Reported measurements

Zn (P63/mmc, hcp, calculated from cell) was studied experimentally, and its density equals 7.135 g/cm³. FeSO4(H2O) (szomolnokite) was studied experimentally, and its density equals 3.05 g/cm³.